Values from experiment

Task: give the experimental result for Cu6PbO2(SeO3)2Cl5 (allochalcoselite, monoclinic).
Answer: monoclinic angle β 119.28 °

Task: give the experimental result for InSn2Bi3Se8 (monoclinic).
Answer: monoclinic angle β 115.73 °

Task: give the experimental result for Co3(PO4)2 (monoclinic).
Answer: monoclinic angle β 94.05 °

Q: What monoclinic angle β has been measured for NiCl2(H2O)2 (I2/m setting)?
A: 92.246 °.